According to lab measurements, TbFeO3 (at 931000 nm, orthoferrite, at 322 GHz, along c, 300 K) has a refractive index of 5.1. In the laboratory, MgTiO3 (geikielite (hexagonal), mean index) shows a refractive index of 2.19. In the laboratory, MgCO3 (at 589 nm, magnesite, along c) shows a refractive index of 1.51. According to lab measurements, PbO (P4/nmm, litharge, average over directions) has a refractive index of 2.61. According to lab measurements, Ca9Si6O18H2(OH)8(H2O)6 (at 589 nm, jennite, middle principal value) has a refractive index of 1.564. According to lab measurements, As2Se5 (amorphous, at 5000 nm, glass) has a refractive index of 2.653. In the laboratory, GeO2 (amorphous, at 656 nm) shows a refractive index of 1.603. In the laboratory, BeAl2O4 (at 700 nm, alexandrite, Cr-doped (alexandrite), along b) shows a refractive index of 1.7436. In the laboratory, NaBrO3 (at 589 nm) shows a refractive index of 1.616. According to lab measurements, SrSO4 (at 589 nm, celestite, least principal value, 298 K) has a refractive index of 1.622. According to lab measurements, Ca6Fe2(SO4)3(OH)12(H2O)26 (at 589 nm, along c) has a refractive index of 1.492. According to lab measurements, CuGaSe2 (at 2000 nm, tetragonal, along c) has a refractive index of 2.751.